Measured properties

Cu (film, electrodeposited coating, typical value) by measurement -> Vickers hardness 190 kgf/mm²
Pd6.5Ag0.5Pb4 (P3121, norilskite, 20 g load, natural mineral) by measurement -> Vickers hardness 310 kgf/mm²
CoSbS (Pmn21, costibite, 15 g load, natural mineral) by measurement -> Vickers hardness 781 kgf/mm²
Tb (α, as cast) by measurement -> Vickers hardness 88 kgf/mm²